Measured properties

CrSi (incongruent (peritectic)) | experimental | melting point 1475 °C
Pt0.764Ni0.236 (solidus) | experimental | melting point 1670 °C
ThC0.97 (face-centered cubic) | experimental | melting point 2500 °C
NaI(H2O)2 (melts with decomposition) | experimental | melting point 68.9 °C
TiCo2 (P63/mmc, hexagonal Laves, 4H, incongruent, peritectic; Co-rich of stoichiometry) | experimental | melting point 1215 °C
Kr (Fm-3m, fcc) | experimental | melting point -157.2 °C
Ag7GeS5Br | experimental | melting point 896 °C
RbCaF3 | experimental | melting point 1102 °C